Reported measurements

Al2Si2O5(OH)4 (livesite) was studied experimentally, and its density equals 2.63 g/cm³.
MoS2 (P63/mmc, molybdenite, 299 K) was studied experimentally, and its density equals 4.9982 g/cm³.
Mg2Al4Si5O18 (Cccm, cordierite, calculated from X-ray cell) was studied experimentally, and its density equals 2.505 g/cm³.
As measured, MgSeO4(H2O)6 (monoclinic crystals) is found to have a density of 1.928 g/cm³.
As measured, Nd (dhcp) is found to have a density of 7.007 g/cm³.
As measured, Al (initial density of shock samples) is found to have a density of 2.71 g/cm³.
Na2(UO2)SiO4 (I41/acd) was studied experimentally, and its density equals 4.85 g/cm³.
SiF4 (cubic) was studied experimentally, and its density equals 2.12 g/cm³.
AsS (realgar, monoclinic, 298 K) was studied experimentally, and its density equals 3.591 g/cm³.
As measured, CaMg(SiO3)2 (diopside (monoclinic pyroxene)) is found to have a density of 3.28 g/cm³.
Si3N4 (ceramic, hot pressed, zero porosity, 298 K) was studied experimentally, and its density equals 3.2 g/cm³.
As measured, Ge3Sb4Te8 (Fm-3m, film, NaCl type, metastable) is found to have a density of 6.33 g/cm³.
As measured, ScI3 (R-3) is found to have a density of 4.65 g/cm³.
Cu2HgSnTe4 (tetragonal, directly measured, not X-ray) was studied experimentally, and its density equals 6.66 g/cm³.
As measured, Mo2N (cubic, 298 K) is found to have a density of 9.46 g/cm³.
As measured, MnCO3 (R-3c, rhodochrosite, natural crystal with small Fe, Mg, Ca impurities; specific gravity) is found to have a density of 3.71 g/cm³.